Experimental results

TiC (ceramic) was studied experimentally, and its longitudinal speed of sound equals 10 km/s.

As measured, KAl3Si3O10(OH)2 (muscovite, along [100]) is found to have a longitudinal speed of sound of 7.9 km/s.